compound	transition pressure (measured) [GPa]
Ho (hR24-Pr type, to mC4-Ce type, 298 K)	102
FeO (metallization)	70
FeS (P-62c, troilite (FeS I), to MnP-type FeS II, 298 K)	3.4
Tm2O3 (Ia-3, cubic C-type, to monoclinic B-type, on compression, irreversible)	7
Eu (bcc, to hcp, approximate)	12
Si (Imma, Si-XI, to Si-V (primitive hexagonal))	16
PuSb (Pm-3m, CsCl type, to tP2-MnHg type, from high-pressure CsCl phase, 298 K)	42
H2O (ice II, to ice V, 239.15 K)	0.41
ErMnO3 (P63cm, hexagonal P6_3cm, to orthorhombic; onset on compression, complete near 57 GPa)	20
Ho (volume-collapse transition to low-symmetry high-pressure structure)	103
NaClO3 (I, to II, 443 K)	1.3
AlSb (F-43m, zincblende, to orthorhombic structure)	7.7
KNO3 (II, to phase III, 393 K)	0.05
BaFe1.85Cr0.15As2 (I4/mmm, powder, ThCr2Si2 type, tetragonal, to collapsed tetragonal, approximate, 298 K)	20
Al0.6CoCrFeNi (bcc, to orthorhombic, onset on compression, complete near 21.4 GPa)	11
N2 (β, to δ-N2 (cubic, orientationally disordered), 300 K)	5.4
PbSe (to metallic state)	16
TmSe0.32Te0.68 (approximate, continuous semiconductor to metal transition)	1.5
GaP (pressure calibration fixed point)	22
SrSe (Fm-3m, NaCl type, to CsCl type (coordination 6 to 8))	14
Ge (γ (hP1, BiIn type), to δ, hP4)	106
Fe3O4 (magnetite (spinel), to high-pressure phase, structure not stated; approximate observed onset)	21
Si (Fd-3m, cubic diamond, to beta-tin structure)	12
InP (ZnS type, to NaCl or NiAs type (coordination 4 to 6))	12